compound & method & saturation magnetostriction [10⁻⁶] \\
\hline
Fe0.933Si0.067 (3.5% Si, taken as weight percent, along [100], 293 K) & experiment & 24 \\
Fe0.809Co0.191 (polycrystal, 20 wt% Co) & experiment & 30 \\
NiFe2O4 (Fd-3m, polycrystal, inverse spinel, 298 K) & experiment & -26 \\
Ni3Fe (disordered fcc, atomically disordered, along [111], 298 K) & experiment & 5 \\
Fe80B14Si6 (amorphous) & experiment & 30 \\
Ni (polycrystal, soft, annealed at 900 C in H2, purity above 98%) & experiment & -40 \\
Tb3Fe5O12 (along [111], 78 K) & experiment & 560 \\
Y3Fe4.3Sc0.7O12 (along [111], 300 K) & experiment & -0.67 \\
Fe (α, along [100], 298 K) & experiment & 22 \\
Fe80P16B3C1 (amorphous, melt-quenched ribbon, 298 K) & experiment & 35.8 \\
Fe0.76Al0.24 & experiment & 30 \\
Tm3Fe5O12 (along [111], 298 K) & experiment & -5 \\
Fe2O3 (γ, 298 K) & experiment & -5 \\
Fe0.837Al0.163 (along [111], 77 K) & experiment & -8 \\
Ti0.18Fe2.82O4 (spinel, along [100], 290 K) & experiment & 47 \\
Fe75B20Zr5 (amorphous) & experiment & 26 \\